Measured properties

In the laboratory, K6Al4Si6O20(B(OH)4)Cl (kalborsite) shows a density of 2.48 g/cm³. According to lab measurements, Be has a density of 1.86 g/cm³. According to lab measurements, Na4Ca2Al8Si12O40(H2O)14 (gonnardite) has a density of 2.25 g/cm³. In the laboratory, NiCl2(H2O)6 shows a density of 1.92 g/cm³.